Experimental results

According to lab measurements, Zn (3p3/2, apparently relative to vacuum level, for Zn) has a core-level binding energy of 93 eV.